| Crystal | Band gap (eV) |
|---|---|
| Cs₂MgGe₃Se₈ | 2.04 |
| LaGe₂ | 0 |
| Li₂CdGeS₄ | 3.15 |
| Tl₂GeTe₅ | 0.17 |